composition, source, density [g/cm³]
"SnO2 (P42/mnm, cassiterite)", measured, 7.001
"H2 (solid, solid at melting point, 13.96 K)", measured, 0.0871
"Na3Bi (P63/mmc, hexagonal, calculated from crystal structure)", measured, 3.7
"Li2SrSnS4 (tetragonal, calculated from X-ray cell)", measured, 3.296
"CsV(SO4)2(H2O)12 (cubic alum, 293 K)", measured, 2.033
Mo (99.9% purity), measured, 10.22
MgSiO3 (amorphous), measured, 2.75
"YB66 (cubic, theoretical density)", measured, 2.48